Laboratory data

KBiFe2O5 by measurement -> band gap 1.6 eV